composition	saturation magnetisation (experimental) [T]
Yb3Fe5O12 (garnet, 295 K)	0.1555
Mn29Zn17.5Fe107O207	0.503
FePt (P4/mmm, film, L1_0, (110) film, about 80% chemically ordered, measured along [001] easy axis)	1.357
Y1.3Eu1.7Al1Fe4O12 (Ia-3d, film, garnet, LPE epitaxial film on {111} Gd3Ga5O12)	0.025
GdNi2 (Fd-3m, MgCu2 type, 0 K)	1.696
Fe79B16Si5 (amorphous)	1.58
Mg0.270Mn0.870Fe1.833O4 (ceramic, 13% porosity, 300 K)	0.333
Fe0.95Zr0.05 (film, α-Fe(Zr) solid solution, sputtered nanocrystalline film, 34 nm grains, 298 K)	2.008
NiFe2O4 (spinel, 293 K)	0.323
CrO2 (extrapolated to 0 K, 0 K)	0.76
CuFe2O4 (inverse spinel)	0.17
LaCo5 (P6/mmm, CaCu5 type)	0.9
Co88.5P11.5 (amorphous, multilayered electrodeposit, average composition)	1.1
GdFeO3 (weak ferromagnetism of canted antiferromagnet, along easy axis, along c, 298 K)	0.0094
Ni0.776Fe0.224	1.13
Fe67Co18B15 (amorphous, saturation induction, metallic glass, 298 K)	1.81
Sm2(Co0.3Fe0.7)17	1.63
Fe3O4 (Fd-3m, magnetite, inverse spinel)	0.598
Fe78Ni8B14 (amorphous, metallic glass, 298 K)	1.63
Y0.67Sm0.52Lu1.04Ca0.77Fe4.23Ge0.77O12 (film, garnet)	0.053
Eu1.0Tm2.0Ga0.6Fe4.4O12 (film, garnet)	0.075
BaFe12O19 (P63/mmc, film, M-type hexaferrite (magnetoplumbite), DC diode sputtered film)	0.503
Co2MnGe (film, 298 K)	0.934
Fe (along [100], 286.41 K)	2.158
Mn3Ga (I4/mmm, film, D0_22, on MgO (001), 300 K)	0.188
BaBi0.45(CoTi)1.2Fe9.15O19 (ceramic, M-type hexaferrite, 95% dense, sintered at 920 C, 298 K)	0.32723
Ni0.692Co0.074Fe0.234 (annealed, nominal composition)	1.2
Mn0.48Zn0.52Fe2O4 (saturation flux density B_sat, 298 K)	0.36
Ni (4.21 K)	0.664
Fe0.764Al0.236 (13 wt% Al)	1.2
Fe2O3 (film, γ, epitaxial single-crystal film, 293 K)	0.464
Fe0.513Co0.487 (50 wt% Co, 298 K)	2.45